Values from experiment

formula & method & bond length [Å] \\
\hline
S (Fddd, for S-S) & experiment & 2.1 \\
Al4.8Si1.2O9.6 (Pbam, 2/1-mullite, octahedral Al1-O2, 2 bonds, average structure, for Al-O) & experiment & 1.9366 \\
MnAl6 (Cmcm, oC28, for Mn-Al) & experiment & 2.435 \\
GdFe2 (Laves phase, for Gd-Fe) & experiment & 3.06 \\
Li3NiCoMnO6 (R-3m, α-NaFeO2 type, for Mn-O) & experiment & 1.92 \\
RbMnCl3(H2O)2 (β, O(I) site, for Mn-O) & experiment & 2.202 \\
UO2Te3O7 (shortest Te-O distance, for Te-O) & experiment & 1.78 \\
Bi2Sr2CuO6 (equatorial, in CuO2 layers, for Cu-O, 300 K) & experiment & 1.905 \\
BaS4(H2O) (S4 ion I, terminal bonds S(1)-S(2) and S(3)-S(4), for S-S) & experiment & 2.02 \\
RbAlSi3O8 (Rb-feldspar, shortest cation-oxygen distance, for Rb-O) & experiment & 2.95 \\
Sn10W16O46 (mean, 3-coordinate Sn site, for Sn-O) & experiment & 2.16 \\
SrI2 (Pbca, SrI2-I orthorhombic, mean distance to I2 site, for Sr-I) & experiment & 3.39 \\
RbMnCl3(H2O)2 (P-1, β, for Mn-Cl) & experiment & 2.47 \\
K3CO3F (R-3c, for K-F) & experiment & 2.59 \\
Mg5(CO3)4(OH)2(H2O)4 (P21/c, hydromagnesite, average around second independent Mg site, for Mg-O) & experiment & 2.04 \\
Al2(CrO4)2(Cr2O7)(H2O)4 (α, bridging Cr-O, for Cr-O) & experiment & 1.76 \\
CaMg(CO3)2 (R-3, dolomite, for C-O) & experiment & 1.284 \\
Na2Cu(PO3)4 (short equatorial bonds of elongated CuO6 octahedron, for Cu-O) & experiment & 1.94 \\
Tb (P63/mmc, A3 (hcp), for Tb-Tb, 298 K) & experiment & 3.528 \\
K2Sn2O3 (R-3m, rhombohedral, for Sn-O) & experiment & 2.03 \\
Hg2Cl2 (β, tetragonal, for Hg-Cl) & experiment & 2.36 \\
YAlO3 (Pnma, mean over 9 neighbours, for Y-O) & experiment & 2.469 \\
Cu60Zr40 (amorphous, shorter of two subshells, for Cu-Cu) & experiment & 2.52 \\
Na2Ca3Al2F14 (I213, verneite, mean of 6 in octahedron, for Al-F) & experiment & 1.804 \\